Experimental results

According to lab measurements, RbI (298 K) has a standard entropy of 119 J/(mol K).
According to lab measurements, BaCl2(H2O)2 has a standard entropy of 203 J/(mol K).
In the laboratory, K2PtCl6 (298 K) shows a standard entropy of 334 J/(mol K).
In the laboratory, Na (Im-3m, Na type (bcc), 298 K) shows a standard entropy of 51 J/(mol K).
In the laboratory, CaSO4(H2O)0.5 (α-hemihydrate, 298.15 K) shows a standard entropy of 131 J/(mol K).
In the laboratory, VI3 (298 K) shows a standard entropy of 203 J/(mol K).
According to lab measurements, Na2Ti2O5 (orthorhombic, 298.15 K) has a standard entropy of 174 J/(mol K).
According to lab measurements, MnB (Pnma, orthorhombic, 298.15 K) has a standard entropy of 32 J/(mol K).
In the laboratory, MgAl2O4 (spinel, 298 K) shows a standard entropy of 81 J/(mol K).
According to lab measurements, K2S2O8 (298 K) has a standard entropy of 279 J/(mol K).
According to lab measurements, CuBr2 (298 K) has a standard entropy of 129 J/(mol K).
According to lab measurements, Pb (298 K) has a standard entropy of 65 J/(mol K).
In the laboratory, Ni4B3 (orthorhombic, 298 K) shows a standard entropy of 110 J/(mol K).
According to lab measurements, Rh (Fm-3m, fcc, 298 K) has a standard entropy of 32 J/(mol K).
According to lab measurements, P (red V, 298.15 K) has a standard entropy of 23 J/(mol K).
In the laboratory, NaBO2 (298 K) shows a standard entropy of 74 J/(mol K).
According to lab measurements, InSb (298.15 K) has a standard entropy of 86 J/(mol K).
In the laboratory, NH4HS (tetragonal, 298 K) shows a standard entropy of 98 J/(mol K).
According to lab measurements, Tm (298.15 K) has a standard entropy of 74 J/(mol K).
In the laboratory, GeSe2 (298.15 K) shows a standard entropy of 115 J/(mol K).
According to lab measurements, AgF(H2O)2 has a standard entropy of 175 J/(mol K).
According to lab measurements, K2S3 (orthorhombic) has a standard entropy of 180 J/(mol K).
According to lab measurements, Ca4Ti3O10 (298 K) has a standard entropy of 328 J/(mol K).
In the laboratory, Ni (298.15 K) shows a standard entropy of 30 J/(mol K).